Experimental results

[experimental] FeAsS (arsenopyrite, visible light): reflectance = 52 %
[experimental] SnO2 (P42/mnm, at 600 nm, cassiterite, maximum): reflectance = 12 %